[measured] Gd5Si4: Curie temperature = 330 K
[measured] EuS (film, EuS layer on W emitter tip): Curie temperature = 17 K
[measured] Gd2(Fe0.95Mo0.05)17 (R-3m, polycrystal, rhombohedral Th2Zn17 type, nominal composition, sample 87 wt% this phase): Curie temperature = 437 K
[measured] YCo12B6 (R-3m, SrNi12B6 type): Curie temperature = 163 K
[measured] Gd5Si3.2Sn0.8 (Pnma, polycrystal, Gd5Si4 type orthorhombic, minimum of dM/dT in 1.6 T field; minor GdSi-type phase present): Curie temperature = 320 K
[measured] CrBr3: Curie temperature = 32.844 K
[measured] Ga0.92Mn0.08As (film, annealed 25 nm layer, nominal 8% Mn): Curie temperature = 173 K
[measured] CrBr3: Curie temperature = 32.56 K
[measured] Co64V15Si16Al5 (I4/mmm, D0_22 martensite): Curie temperature = 27 K
[measured] ZrFe2: Curie temperature = 630 K
[measured] FeRh (Pm-3m, CsCl): Curie temperature = 670 K
[measured] Cr2Te3 (film, 7.1 nm thick, raised above bulk value): Curie temperature = 280 K
[measured] Sm2Co7B3 (P6/mmm): Curie temperature = 420 K
[measured] Mn0.33NbSe2: Curie temperature = 22 K
[measured] MnCo2O4: Curie temperature = 203 K
[measured] Sr2Fe0.9Sc0.1ReO6 (Immm, polycrystal, double perovskite, orthorhombic): Curie temperature = 426 K
[measured] PrCo4B: Curie temperature = 455 K
[measured] La0.5Ca0.5MnO3 (ferromagnetic phase above a lower antiferromagnetic transition): Curie temperature = 225 K
[measured] GaFeO3: Curie temperature = 260 K
[measured] La0.7Sr0.3CoO3 (perovskite, approximate): Curie temperature = 220 K
[measured] TmAl2 (polycrystal, zero field, onset of collinear ferromagnetism): Curie temperature = 3.87 K
[measured] La0.796K0.196MnO3 (perovskite): Curie temperature = 344 K
[measured] Th2Fe14B: Curie temperature = 481 K
[measured] La0.7Ca0.3MnO3 (approximate): Curie temperature = 220 K